Measured properties

| composition | unit cell, experimental |
|---|---|
| HfI4 (triclinic, I-centred cell) | a = 8.337 Å, b = 8.337 Å, c = 23.157 Å |
| TiSi2 (C54) | a = 8.26 Å, b = 4.8 Å, c = 8.53 Å |
| Cd(NH3)6(ClO4)2 (J1_1 (K2PtCl6 type)) | a = 11.61 Å |
| Cr2ZnS4 (Fd-3m, spinel) | a = 9.9 Å |
| Mg6Cr2(OH)16CO3(H2O)4 | a = 6.19 Å, c = 46.47 Å |
| PrN | a = 5.17 Å |
| B13P2 | a = 5.984 Å, c = 11.85 Å |
| Na0.8Ca0.2Al1.2Si2.8O8 (plagioclase, triclinic, synthesized 120 C below solidus) | a = 8.158 Å, b = 12.87 Å, c = 7.105 Å |
| Pa (body-centred tetragonal, 298 K) | a = 3.92 Å, c = 3.24 Å |
| PuRe2 (P63/mmc, MgZn2 type) | a = 5.396 Å, c = 8.729 Å |
| CdMo6Cl14 (Pn-3) | a = 12.67 Å |
| LiAlSi2O6(H2O) (bikitaite, natural mineral) | a = 8.614 Å, b = 4.957 Å, c = 7.603 Å |
| Nd2Co3Ga9 (Y2Co3Ga9 type) | a = 12.896 Å, b = 7.444 Å, c = 9.543 Å |
| CdI2 (hP3) | a = 4.26 Å |
| SrNa4Si8O19(H2O)4 (TR10, rhodesite series) | a = 22.41 Å, b = 7.029 Å, c = 13.314 Å |
| Mg7(SiO4)3F2 (humite) | a = 4.741 Å, b = 10.258 Å, c = 20.853 Å |
| UPt3 (P63/mmc, Ni3Sn type) | a = 5.764 Å, c = 4.899 Å |
| CaVO3 (orthorhombic, Pnma setting) | a = 5.32 Å, b = 7.549 Å, c = 5.344 Å |
| Pu2C3 (I-43d, cubic I-43d, single phase) | a = 8.126 Å |
| Ti3O5 | a = 9.75 Å, c = 9.44 Å |
| YH3 (fcc, high-pressure phase, extrapolated to ambient pressure) | a = 5.28 Å |
| KO2 (I4/mmm, C11, face-centred tetragonal cell) | a = 5.71 Å, c = 6.74 Å |
| NaPr(WO4)2 (I41/a, scheelite) | a = 5.342 Å, c = 11.615 Å |
| Na3NbO4 (monoclinic) | b = 13.032 Å |
| Ce (P63/mmc, dhcp, along a) | a = 3.68 Å |
| U (P42/mnm, β, high-temperature phase) | a = 10.759 Å, c = 5.656 Å |
| HgBa2Ca3Cu4O10 (P4/mmm, Hg-1234, 79% Hg site occupancy, excess oxygen) | a = 3.85 Å, c = 18.94 Å |
| NaTaN2 (R-3m) | a = 3.139 Å, c = 16.925 Å |
| TmRh1.3Sn4.0 (tetragonal phase II) | a = 13.706 Å |
| Cs2CuCl2.6Br1.4 (I4/mmm, tetragonal, 298 K) | a = 5.265 Å, c = 16.66 Å |
| Ba2ZnS3 (K2CuCl3 type) | a = 12.05 Å, b = 12.65 Å, c = 4.21 Å |
| Ti0.5Fe0.5OF (P42/mnm, rutile) | a = 4.644 Å, c = 3.01 Å |